compound	unit cell (measured)
BaFeO2.67 (powder, hexagonal perovskite, 298 K)	a = 5.68 Å, c = 13.93 Å
VC0.45 (α-V2C, approximate carbon content)	a = 4.58 Å, b = 5.76 Å, c = 5.02 Å
YCo3H3.73 (R-3m, powder, PuNi3 type)	a = 5.26 Å, c = 26.3 Å
Rb4Cu16I7.2Cl12.8 (300 K)	a = 10.01 Å
Fe0.5Co1.5Nb (P63/mmc, powder, C14)	a = 4.81 Å, c = 7.84 Å
LiVO3 (monoclinic, cell setting with beta 110.48 deg)	a = 10.16 Å, b = 8.42 Å, c = 5.89 Å
La2CaCu2O6	a = 3.83 Å, c = 19.52 Å
CeTi2O6	a = 9.84 Å, b = 3.75 Å, c = 6.91 Å
KAlSi2O6 (leucite, tetragonal)	a = 12.98 Å, c = 13.68 Å
AgCd (AuCd type, low-temperature phase)	a = 3.11 Å, c = 4.78 Å
Sr3Sc2Ge3O12 (Ia-3d, garnet)	a = 12.79 Å
Li2CO3 (monoclinic)	b = 5 Å, c = 6.21 Å